Laboratory data

As measured, Fe (293 K) is found to have a shear modulus of 80.41 GPa.
As measured, Te is found to have a shear modulus of 15.4 GPa.
As measured, MgO (along [111]) is found to have a shear modulus of 114 GPa.
Pt0.826Rh0.174 (10 wt% Rh, 298 K) was studied experimentally, and its shear modulus equals 78 GPa.